When Fe3O4 (Fd-3m, magnetite, mineral specific gravity) is measured, the density is 5.2 g/cm³.
When SiC (discontinuous crystalline fibre) is measured, the density is 3.2 g/cm³.
Researchers measured CdGeAs2 (I-42d, chalcopyrite, crystalline, 298 K) and found that its density is 5.6 g/cm³.
When Si3N4 (whiskers) is measured, the density is 3.2 g/cm³.
Researchers measured Ca3Al2Si3O12 (garnet) and found that its density is 3.595 g/cm³.
Researchers measured NaFeS2(H2O)2 (erdite) and found that its density is 2.3 g/cm³.
Researchers measured Ce2C3 and found that its density is 6.948 g/cm³.
When Ca3Fe2(SiO4)3 (andradite) is measured, the density is 3.75 g/cm³.
Researchers measured FeSO4(H2O)5 (siderotilate, triclinic) and found that its density is 2.2 g/cm³.
When Al2O3 (fiber) is measured, the density is 3.95 g/cm³.
When K0.5Bi0.5TiO3 (ceramic, tetragonal, X-ray density, 298 K) is measured, the density is 5.77 g/cm³.
When Mg0.6Fe0.4O (magnesiowüstite) is measured, the density is 4.54 g/cm³.
When Mg3Si4O10(OH)2 (talc, approximate, natural mineral) is measured, the density is 2.7 g/cm³.
Researchers measured Li2CO3 and found that its density is 2.1 g/cm³.
When K2SO4 (arcanite, printed as specific gravity) is measured, the density is 2.662 g/cm³.
When CO2 (solid, initial density of shock-experiment sample, 194.7 K) is measured, the density is 1.54 g/cm³.
Researchers measured Zn (hexagonal, 77 K) and found that its density is 7.262 g/cm³.
Researchers measured Be (drawn wire) and found that its density is 1.8 g/cm³.
When PbFCl is measured, the density is 7.11 g/cm³.
When Ta4AlC3 (β) is measured, the density is 13.2 g/cm³.
When Kr (solid, solidified gas) is measured, the density is 3.07 g/cm³.
When CdAs (orthorhombic) is measured, the density is 6.63 g/cm³.
Researchers measured MgV2O4 (Fd-3m, magnesiocoulsonite) and found that its density is 4.31 g/cm³.
When Be3P2 (cubic, anti-Mn2O3 type, 298 K) is measured, the density is 2.25 g/cm³.
When Na4AlBeSi4O12Cl (tugtupite, from specific gravity, natural massive material) is measured, the density is 2.4 g/cm³.
When OsO2 (P42/mnm, tetragonal) is measured, the density is 11.37 g/cm³.
Researchers measured SiO2 (quartz, specific gravity of matching liquid) and found that its density is 2.65 g/cm³.
When Ag2Te (isometric high-temperature form, face-centered, above 149.5 C) is measured, the density is 7.98 g/cm³.
Researchers measured ZrB2 (ceramic, true specific gravity) and found that its density is 6.1 g/cm³.
Researchers measured CuGd3GeS7 (hexagonal, calculated from X-ray cell) and found that its density is 5.6055 g/cm³.
When UO3 (ε, triclinic) is measured, the density is 8.73 g/cm³.
Researchers measured FeAl2O4 (Fd-3m, spinel (hercynite)) and found that its density is 4.2 g/cm³.